- W (polycrystal, 99.51% pure, for C, 1473 to 1873 K): diffusion prefactor D0 (experimental) 0.0089 cm²/s
- GaAs (for Ag, 773 to 1423 K): diffusion prefactor D0 (experimental) 0.0004 cm²/s
- Cu (for Sn, 1010 to 1320 K): diffusion prefactor D0 (experimental) 0.84 cm²/s
- Li (polycrystal, for Li, 308 to 451 K): diffusion prefactor D0 (experimental) 0.14 cm²/s
- Ti (polycrystal, β, higher-energy term of two, for Co, 1173 to 1873 K): diffusion prefactor D0 (experimental) 2 cm²/s
- Th (α, for Th, 1400 to 1700 K): diffusion prefactor D0 (experimental) 700 cm²/s
- Ti (Im-3m, β (bcc), low-temperature range of non-Arrhenius data, for Ti, 1173 to 1523 K): diffusion prefactor D0 (experimental) 0.00036 cm²/s
- Fe0.884Si0.116 (for Fe, 1013 to 1373 K): diffusion prefactor D0 (experimental) 0.63 cm²/s
- SiC (for Al, 2073 to 2673 K): diffusion prefactor D0 (experimental) 8 cm²/s
- Ni (for H, 653 to 1259 K): diffusion prefactor D0 (experimental) 0.0045 cm²/s
- Ge (for Si): diffusion prefactor D0 (experimental) 43 cm²/s
- InAs (for S, 873 to 1073 K): diffusion prefactor D0 (experimental) 6.8 cm²/s